Reported measurements

Cu1.879Zn1.061SnS4 (tetragonal) by measurement -> unit cell a = 5.434 Å, c = 10.834 Å
K3Bi (P63/mmc, Na3As type) by measurement -> unit cell a = 6.19 Å
Ta2S (orthorhombic) by measurement -> unit cell a = 7.381 Å, b = 5.574 Å, c = 15.195 Å
Al2O3 (sapphire, hexagonal axes) by measurement -> unit cell a = 4.759 Å, c = 12.991 Å
Ho4Rh7Ge6 (Im-3m, U4Re7Si6 type) by measurement -> unit cell a = 8.305 Å
Cu2Ge1.55Se3 (cubic) by measurement -> unit cell a = 5.568 Å
YMnO3 (hexagonal, 298 K) by measurement -> unit cell a = 6.13 Å, c = 11.505 Å
Sr14AlSb11 (tetragonal, 130 K) by measurement -> unit cell a = 17.493 Å, c = 23.48 Å